Fe0.99Sb0.01 (chemical interdiffusion, for Sb, 1053 to 1223 K) by measurement -> activation energy of diffusion 60 kcal/mol
Zn0.988Al0.012 (for Zn, in the basal plane) by measurement -> activation energy of diffusion 26 kcal/mol
Li (polycrystal, purity listed as 92.5%, for Ag, 338 to 434 K) by measurement -> activation energy of diffusion 13 kcal/mol
Ti (polycrystal, β, second of two Arrhenius terms, for Ti, 1173 to 1813 K) by measurement -> activation energy of diffusion 60 kcal/mol
SiO2 (amorphous, fused silica, Herasil silica glass, homogeneous, for Na, 1473 to 1673 K) by measurement -> activation energy of diffusion 9.9 kcal/mol
Ni0.9924Nb0.0076 (for Ni, 1303 to 1503 K) by measurement -> activation energy of diffusion 61 kcal/mol
Ni (Fm-3m, fcc, for Mg, 1273 to 1573 K) by measurement -> activation energy of diffusion 56 kcal/mol
Ge (self-diffusion, for Ge) by measurement -> activation energy of diffusion 68 kcal/mol